Measured properties

- Nd0.9Eu0.1CrO3 (Cr sublattice ordering, FC at 100 Oe): Néel temperature (measured) 224.1 K
- ErMo6S8 (Chevrel phase): Néel temperature (measured) 0.2 K
- (Fe0.89Rh0.11)2O3 (R-3c, corundum): Néel temperature (measured) 823 K
- CeOs4Sb12 (zero magnetic field): Néel temperature (measured) 0.9 K
- NdPt4Ge12 (Im-3, LaFe4P12 type, upper of two magnetic transitions): Néel temperature (measured) 0.67 K
- Fe3(PO4)2(H2O)8 (vivianite): Néel temperature (measured) 8.8 K
- V5S8 (monoclinic, NiAs-derived): Néel temperature (measured) 30 K
- FeO (rocksalt): Néel temperature (measured) 186 K
- Ca2TbRuO6 (double perovskite): Néel temperature (measured) 11 K
- YFe2O4: Néel temperature (measured) 205 K
- YFeO3 (perovskite, Fe sublattice ordering, slightly canted): Néel temperature (measured) 648 K
- Dy (onset of paramagnetic regime; ferromagnetic at lower temperature): Néel temperature (measured) 180 K
- Gd2Fe3Si5 (P4/mnc, Sc2Fe3Si5 type): Néel temperature (measured) 8.6 K
- FeF3 (FeF3 type): Néel temperature (measured) 363 K
- UGeSe (I4/mmm, powder, UGeTe type): Néel temperature (measured) 40 K
- CeMg (Pm-3m, CsCl type, first-order transition): Néel temperature (measured) 19.5 K
- NpCo2 (Fd-3m, cubic Laves phase (MgCu2 type)): Néel temperature (measured) 15 K
- TmCoSi2 (Cmcm, CeNiSi2 type): Néel temperature (measured) 2.5 K
- YbFeO3 (orthorhombic distorted perovskite, canted antiferromagnet, printed as Curie temperature): Néel temperature (measured) 632 K
- CuCrO2 (R-3m, order not fully three-dimensional): Néel temperature (measured) 27 K
- EuCu2: Néel temperature (measured) 14 K
- FeF3 (α, rhombohedral): Néel temperature (measured) 365 K
- Pr0.45Sr0.55MnO3 (A-type layered antiferromagnet): Néel temperature (measured) 220 K
- MnGa2S4 (C2/c, alpha, monoclinic): Néel temperature (measured) 23.5 K
- KFeF4: Néel temperature (measured) 137 K
- PrBa2Cu3O7: Néel temperature (measured) 17 K
- TbMn2Ge2 (Mn sublattice; ferromagnetic at low temperature): Néel temperature (measured) 413 K
- Pr0.6Ca0.4MnO3 (CE-type; canted below about 40 K): Néel temperature (measured) 170 K
- YBa2Cu2.94Al0.06O6.14 (plane Cu2 ordering (TN1)): Néel temperature (measured) 411 K
- PrBa2Cu3O7 (Pr sublattice ordering, approximate, for Pr): Néel temperature (measured) 17 K
- CoCl2(H2O)2 (C2/m): Néel temperature (measured) 18 K
- Fe2Ti (P63/mmc, MgZn2 type): Néel temperature (measured) 297 K